Laboratory data

[experimental] Pd (standard enthalpy of atomisation at 298 K, 298 K): cohesive energy = 377 kJ/mol
[experimental] Am (atomization enthalpy at 298 K, not 0 K, 298 K): cohesive energy = 284 kJ/mol
[experimental] Be (enthalpy of atomization at 298 K, 298 K): cohesive energy = 326 kJ/mol
[experimental] K (heat of atomisation): cohesive energy = 90.2 kJ/mol
[experimental] Co (standard enthalpy of atomization, 298 K): cohesive energy = 428 kJ/mol
[experimental] Ce (atomisation enthalpy at 298 K, 298 K): cohesive energy = 423 kJ/mol
[experimental] Ba (sublimation enthalpy): cohesive energy = 185 kJ/mol
[experimental] Al (standard enthalpy of atomization): cohesive energy = 326 kJ/mol
[experimental] Sb (enthalpy of atomization from standard state, 298 K): cohesive energy = 262 kJ/mol
[experimental] Au (standard sublimation enthalpy): cohesive energy = 385 kJ/mol
[experimental] Sr (atomisation enthalpy from standard state): cohesive energy = 163.6 kJ/mol
[experimental] Cs (atomisation enthalpy at 298 K, 298 K): cohesive energy = 76.1 kJ/mol
[experimental] Cr (Im-3m, bcc): cohesive energy = 395 kJ/mol
[experimental] Re (enthalpy of atomisation at 298.15 K, 298.15 K): cohesive energy = 769.9 kJ/mol
[experimental] Ca (sublimation enthalpy to atoms): cohesive energy = 178 kJ/mol
[experimental] La (enthalpy of atomization at 298 K, 298 K): cohesive energy = 431 kJ/mol